For AuTh2, the bandgap is zero.

ThTl3 is a metallic conductor, and has no bandgap.

ThIr has a bandgap of 0 eV. It is a metal.

ThC is a metallic conductor, and has no bandgap.